Values from experiment

[measured] SiO2 (at 94 GHz, along b, 298 K): static permittivity = 4.41
[measured] BeO (ceramic, at 1 MHz, 773 K): static permittivity = 6.9
[measured] Ba3MgTa2O9 (ceramic, complex perovskite, at microwave frequency): static permittivity = 24
[measured] PbSO4 (anglesite, along b): static permittivity = 54.6
[measured] NaCl (Fm-3m, NaCl structure, 300 K): static permittivity = 5.92
[measured] Y2Ba0.7Sr0.3Cu0.75Zn0.25O5 (at microwave frequency): static permittivity = 15.9
[measured] RbHSO4 (epsilon11 component, at 100 kHz, 298 K): static permittivity = 7
[measured] La3Nb0.5Ga5.5O14 (langasite type, along a, 298 K): static permittivity = 20.7
[measured] NdLaBaZnO5 (ceramic, at microwave frequency): static permittivity = 20.3
[measured] SiO2 (amorphous, quartz glass, very long waves): static permittivity = 3.5
[measured] Al2O3 (sapphire, approximate, one of two anisotropic values): static permittivity = 11.6
[measured] CdTe: static permittivity = 10.294